Values from experiment

Experiments find that BaFeF5 has a Curie-Weiss temperature of -78 K.
Experiment gives ReCl6 (fit over 98-297 K) a Curie-Weiss temperature of -30 K.
Experiments find that Nb6I11 (fit above 300 K, corrected for diamagnetism and temperature-independent paramagnetism) has a Curie-Weiss temperature of -470 K.
Experiments find that Co1.2Zn0.8TiO4 (Fd-3m, ceramic, spinel, Curie-Weiss fit 77 to 300 K) has a Curie-Weiss temperature of -20 K.